Experimental results

Eu6C60 | experimental | magnetic order ferromagnetic
VOMoO4 (tetragonal) | experimental | magnetic order antiferromagnetic
PbVO3 (film, G-type, epitaxial c-axis film on NdGaO3(110)) | experimental | magnetic order antiferromagnetic
La2CuO4 (K2NiF4 type, orthorhombic, stoichiometric, undoped insulator) | experimental | magnetic order antiferromagnetic
NdFeSi2 (amplitude-modulated) | experimental | magnetic order antiferromagnetic
UIr4Al15 (P42/nmc, NdRh4Al15.4 type) | experimental | magnetic order antiferromagnetic
NiFe1.37Al0.63O4 | experimental | magnetic order ferrimagnetic
CeAs (type 1 ordering) | experimental | magnetic order antiferromagnetic
IrMn3 (Pm-3m, L1_2) | experimental | magnetic order antiferromagnetic
O2 (α) | experimental | magnetic order antiferromagnetic
Lu3Fe5O12 (Ia-3d, garnet) | experimental | magnetic order ferrimagnetic
NdOs2 | experimental | magnetic order ferromagnetic
TbMn1.6Fe0.4 (Fd-3m, polycrystal, C15 Laves, MgCu2 type) | experimental | magnetic order ferromagnetic
EuS0.9955Cl0.0045 (Fm-3m, rock-salt) | experimental | magnetic order ferromagnetic
LaMnO3 (A-type, bulk) | experimental | magnetic order antiferromagnetic
Sm0.5Lu0.7Y1.0Ca0.8Ge0.8Fe4.2O12 (Ia-3d, film, garnet) | experimental | magnetic order ferrimagnetic
GdNiGe (Pnma, TiNiSi type) | experimental | magnetic order antiferromagnetic
FeBr2 (metamagnetic) | experimental | magnetic order antiferromagnetic
Cr0.9476Fe0.0423Mn0.0101 (bcc) | experimental | magnetic order antiferromagnetic
Fe3AlN (rock salt, Fe/Al disordered, soft ferromagnet) | experimental | magnetic order ferromagnetic
NiO (cubic) | experimental | magnetic order antiferromagnetic
Er0.187Ho0.813Rh4B4 (re-entrant superconductor, ferromagnetic below lower transition) | experimental | magnetic order ferromagnetic
Tl2NiF4 | experimental | magnetic order antiferromagnetic
MnPS3 (monolayer) | experimental | magnetic order antiferromagnetic
CeRuSn2.85 (Sn-deficient CeRuSn3, inferred from susceptibility and magnetisation) | experimental | magnetic order antiferromagnetic
SrCrO2H (G-type) | experimental | magnetic order antiferromagnetic
Dy (moments in hexagonal plane, below Curie temperature; helical phase at higher temperature) | experimental | magnetic order ferromagnetic
MnHg (Pm-3m) | experimental | magnetic order antiferromagnetic
TlFe2Se2 | experimental | magnetic order antiferromagnetic
Fe1.2Ti0.8O3 (ilmenohematite) | experimental | magnetic order ferrimagnetic
ErTiO3 (Pnma) | experimental | magnetic order ferrimagnetic
NiF2 (P42/mnm, rutile, canted, weak ferromagnetic moment along a) | experimental | magnetic order antiferromagnetic